Values from experiment

FeSn by measurement -> magnetic order antiferromagnetic
Gd2S3 by measurement -> magnetic order antiferromagnetic
RuSr2GdCu2O8 (P4/mmm, Ru spins, predominantly antiferromagnetic with small ferromagnetic component; Gd spins also antiferromagnetic) by measurement -> magnetic order antiferromagnetic
CoFe2Se4 by measurement -> magnetic order ferrimagnetic
FePt (tetragonal, ordered) by measurement -> magnetic order ferromagnetic
NdBa2Cu3O6.1 (tetragonal) by measurement -> magnetic order antiferromagnetic
Ni83.58P16.42 (amorphous, very weak itinerant) by measurement -> magnetic order ferromagnetic
NdPd3S4 (Pm-3n, NaPt3O4 type, zero field, collinear, k = (1,0,0)) by measurement -> magnetic order antiferromagnetic
Ni(OH)2 (P-3m1, trigonal) by measurement -> magnetic order antiferromagnetic
Y1.5Gd1.5Al0.5Fe4.5O12 (Ia-3d, garnet) by measurement -> magnetic order ferrimagnetic
GdS by measurement -> magnetic order antiferromagnetic
MnB (Pnma, FeB type) by measurement -> magnetic order ferromagnetic
PuH2.45 (β) by measurement -> magnetic order ferromagnetic
RbC60 (orthorhombic polymer) by measurement -> magnetic order antiferromagnetic
ZrZn2 (Fd-3m, cubic Laves, MgCu2 type, weak itinerant ferromagnet) by measurement -> magnetic order ferromagnetic
Al0.25CoCrFeNi (fcc) by measurement -> magnetic order ferromagnetic
CeMnSi (P4/nmm, PbFCl type) by measurement -> magnetic order antiferromagnetic
Fe3Si (Mn3Si type) by measurement -> magnetic order ferromagnetic
NiPt (Fm-3m, fcc, atomically disordered) by measurement -> magnetic order ferromagnetic
V2O3 (insulating state) by measurement -> magnetic order antiferromagnetic
Cr75Fe25 (polycrystal, quenched from 1200 C) by measurement -> magnetic order ferromagnetic
CoCrFeNi (fcc, homogenized; paramagnetic at 300 K, 5 K) by measurement -> magnetic order ferromagnetic
MnO2 (P42/mnm, rutile, spiral type) by measurement -> magnetic order antiferromagnetic
UNTe by measurement -> magnetic order ferromagnetic